Laboratory data

composition	monoclinic angle β (lab-measured) [°]
K6Mo5O10(O2)8(H2O)5 (P21/n setting, 298 K)	92.44
Na3AgSnSe4 (monoclinic)	104.11
V3O5 (high-temperature phase, just above the structural transition, 428 K)	109.3
MnEr4S7 (monoclinic, Y5S7 type)	105.31
Yb2Si2O7 (powder, type C (monoclinic))	101.84
KFe(SO4)2 (yavapaite)	94.9
SrSeO3 (monoclinic)	106.65
OsPS (arsenopyrite type, 298 K)	110.9